Laboratory data

- Eu2O3 (body-centred cubic): density (measured) 7.42 g/cm³
- NaCl (halite): density (measured) 2.155 g/cm³
- Pu2O3 (cubic): density (measured) 10.2 g/cm³
- TlI (α): density (measured) 7.07 g/cm³
- SrSO4 (celestine): density (measured) 3.95 g/cm³
- CdF2 (298 K): density (measured) 6.3 g/cm³
- NH4CaGa(OH)6Mo6O18(H2O)10 (powder, orthorhombic, 298 K): density (measured) 3.19 g/cm³
- Cu2S (chalcocite): density (measured) 5.5 g/cm³
- MnTiO3 (pyrophanite): density (measured) 4.605 g/cm³
- Mg2Al4Si5O18 (Cccm, α-cordierite): density (measured) 2.55 g/cm³
- Be (drawn metal fibre): density (measured) 1.83 g/cm³
- Na2SiO3 (amorphous): density (measured) 2.56 g/cm³
- MgAl2(AsO4)2(OH)2(H2O)8 (maghrebite, triclinic, X-ray density from cell): density (measured) 2.46 g/cm³
- V3Si (Pm-3n, A15, X-ray density, fast-neutron irradiated, 22.2e18 cm-2): density (measured) 5.69 g/cm³
- Ca3Fe2(SiO4)3 (andradite, natural gem mineral): density (measured) 3.84 g/cm³
- Ca(NO2)2(H2O) (hexagonal, 293 K): density (measured) 2.23 g/cm³
- As2O3: density (measured) 3.85 g/cm³
- TiO2 (P42/mnm, rutile): density (measured) 4.283 g/cm³
- AlVO4(H2O)3 (steigerite, measured specific gravity): density (measured) 2.56 g/cm³
- AuF3 (hexagonal, 298 K): density (measured) 6.75 g/cm³
- Ti (polycrystal, commercially pure, JIS grade 2, 298 K): density (measured) 4.5 g/cm³
- CaAl2(Al2Si2)O10(OH)2 (margarite): density (measured) 3 g/cm³
- MgO: density (measured) 3.59 g/cm³
- XeF4 (solid): density (measured) 4 g/cm³